Values from experiment

As measured, Si (Fd-3m, diamond, effective average) is found to have an electron mass of 1.1 m_e.
As measured, HgS (F-43m, zinc blende) is found to have an electron mass of 0.05 m_e.
As measured, GaSb (cubic) is found to have an electron mass of 0.045 m_e.
As measured, CdS (300 K) is found to have an electron mass of 0.17 m_e.
As measured, SiC (hexagonal polytype, listed as wurtzite) is found to have an electron mass of 0.6 m_e.
As measured, KI (polaron mass) is found to have an electron mass of 0.536 m_e.
As measured, GaAs (F-43m, zincblende, conductivity effective mass, light electrons, 300 K) is found to have an electron mass of 0.067 m_e.
InSb (4.2e+17 carriers per cm³, n-type, heavily doped, at Fermi level) was studied experimentally, and its electron mass equals 0.029 m_e.